Values from experiment

formula & method & unit cell \\
\hline
RuSi (P213, FeSi type) & experiment & a = 4.703 Å \\